[lab-measured] Mo2BC (orthorhombic): unit cell = a = 3.09 Å, b = 17.35 Å, c = 3.05 Å